- Fe0.1Mg0.9O (Fe2+, for Fe): quadrupole splitting (lab-measured) 0.34 mm/s
- Mg0.85Fe0.15SiO3 (pyroxene, octahedral Fe2+, 20% of area, for Fe, 77 K): quadrupole splitting (lab-measured) 3.06 mm/s
- CaLaBaCu2.88Fe0.12O7 (P4/mmm, doublet B, Fe at Cu(1) site, fivefold pyramidal oxygen coordination, for Fe, 298 K): quadrupole splitting (lab-measured) 1.16 mm/s
- Sb2O3 (powder, cubic, given as e2qQ, for Sb, 78 K): quadrupole splitting (lab-measured) 18.6 mm/s